Laboratory data

By experiment, one obtains for AgP2 (298 K) a formation enthalpy of -11 kcal/mol.

Measurements on Bi2Se3 (298 K) yield a formation enthalpy of -33.9 kcal/mol.